Values from experiment

Measurements on ZnTe (cubic, 298 K) yield a zone-centre TO phonon of 177 cm⁻¹.
Measurements on InP (F-43m, zincblende, InP layers of InAs/InP quantum wire sample, 298 K) yield a zone-centre TO phonon of 303 cm⁻¹.
Measurements on ZnO (P63mc, wurtzite, E1) yield a zone-centre TO phonon of 412 cm⁻¹.
By experiment, one obtains for CdSe (P63mc, wurtzite, A1) a zone-centre TO phonon of 166 cm⁻¹.
Measurements on CdSe (P63mc, wurtzite, A1, along c, 298 K) yield a zone-centre TO phonon of 166 cm⁻¹.
By experiment, one obtains for AgBr (table mostly at 300 K) a zone-centre TO phonon of 80 cm⁻¹.
Measurements on ZnTe (300 K) yield a zone-centre TO phonon of 177 cm⁻¹.
By experiment, one obtains for GaN (E1) a zone-centre TO phonon of 559 cm⁻¹.
Measurements on CdS (P63mc, wurtzite, A1, along c, 298 K) yield a zone-centre TO phonon of 228 cm⁻¹.
By experiment, one obtains for Al0.24Ga0.76N (film, E1, lower-frequency mode, partially relaxed on GaN, in the basal plane) a zone-centre TO phonon of 576 cm⁻¹.
By experiment, one obtains for InN (P63mc, film, wurtzite, E1, strain-free value) a zone-centre TO phonon of 478 cm⁻¹.